| compound | Curie temperature [K], measured |
|---|---|
| Cd0.86Cu0.14Cr2Se4 (in 0.9 kOe field, extrapolated from steepest part of magnetization curve) | 132 |
| Tb0.4Y0.6Fe2 | 620 |
| ErRh4B4 (approximate, onset of ferromagnetic order in superconducting state) | 1.2 |
| Dy (transition to helical order above) | 85 |
| MnSb | 587 |
| CeCo12B6 (R-3m, SrNi12B6 type) | 154 |
| La0.992Mn0.992O3 (Pnma, orthorhombic perovskite, mixed ferromagnetic and antiferromagnetic order) | 110 |
| CuFe2O4 | 730 |